GaAs (r41, at 1.0 to 3.0 um) by measurement -> Pockels coefficient 1.2 pm/V
LiTaO3 (at 633 nm, trigonal 3m, r51, clamped) by measurement -> Pockels coefficient 20 pm/V
LiTaO3 (at 633 nm, r33, used for 4.2 GHz) by measurement -> Pockels coefficient 33 pm/V
Ba2NaNb5O15 (at 633 nm, orthorhombic mm2, r13, clamped (high frequency)) by measurement -> Pockels coefficient 7 pm/V
LiNbO3 (at 633 nm, r22 clamped, absolute value, congruent, undoped, 298 K) by measurement -> Pockels coefficient 3.9 pm/V
LiNbO3 (at 633 nm, trigonal 3m, r13, clamped) by measurement -> Pockels coefficient 8.6 pm/V
GaAs (cubic, r63 (equal to r41 in cubic crystal)) by measurement -> Pockels coefficient 1.7 pm/V
CdS (at 3390 nm, hexagonal 6mm, r33, unclamped) by measurement -> Pockels coefficient 2.9 pm/V
LiNbO3 (at 632.8 nm, r22, clamped, congruent Li/Nb=0.972) by measurement -> Pockels coefficient 3.4 pm/V
Ba0.8Na0.4Nb2O6 (at 633 nm, orthorhombic (mm2), r13, unclamped) by measurement -> Pockels coefficient 18 pm/V
LiNbO3 (at 633 nm, 3m, r51, clamped (high frequency)) by measurement -> Pockels coefficient 28 pm/V
Sn2P2S6 (at 1313 nm, unclamped) by measurement -> Pockels coefficient 170 pm/V
LiTaO3 (point group 3m, r33, clamped) by measurement -> Pockels coefficient 36 pm/V
K0.95Li0.05Ta0.22Nb0.78O3 (at 633 nm, tetragonal, effective r_c = r33 - (no/ne)^3 r13, low frequency, 298 K) by measurement -> Pockels coefficient 58 pm/V
BaTiO3 (tetragonal perovskite, r13, clamped) by measurement -> Pockels coefficient 8 pm/V
LiNbO3 (r13, clamped) by measurement -> Pockels coefficient 8 pm/V